Experimental results

Experiments find that Cu0.944Sn0.056 (well-annealed, 10 wt% Sn, provisional values, 400 K) has a linear thermal expansion coefficient of 19 10⁻⁶/K.
Experiment gives NaCrSi2O6 (ureyite, along c, 297 to 873 K) a linear thermal expansion coefficient of 3.9 10⁻⁶/K.